- Fe (Im-3m, α, ferromagnetic, for Co, 956 to 1000 K): activation energy of diffusion (measured) 260.4 kJ/mol
- Ce (δ, for Ag, 996 to 1049 K): activation energy of diffusion (measured) 92.9 kJ/mol
- Pt0.8Co0.2 (near-surface region of (111) crystal, from segregation kinetics fit, for Co): activation energy of diffusion (measured) 327 kJ/mol
- MgAl2O4 (Fd-3m, spinel, intrinsic, for O): activation energy of diffusion (measured) 439 kJ/mol
- Ge (for Ge): activation energy of diffusion (measured) 288.8 kJ/mol
- Zn (for Ag, in the basal plane, 544 to 686 K): activation energy of diffusion (measured) 115 kJ/mol
- Fe (Fm-3m, γ (fcc), for P): activation energy of diffusion (measured) 293 kJ/mol
- KCl (for Co, 470 to 920 K): activation energy of diffusion (measured) 19.3 kJ/mol